NaCl (Fm-3m, rock-salt) | experimental | elastic constant C44 11.9 GPa